Laboratory data

formula & method & melting point [K] \\
\hline
InP (zincblende) & experiment & 1340 \\
Li & experiment & 453 \\
Mg2Ge (fcc) & experiment & 1390 \\
Al2TiO5 (anosovite) & experiment & 2130 \\